formula, source, activation energy of diffusion [eV]
"Fe (Fm-3m, γ (fcc), for Fe)", measured, 2.9435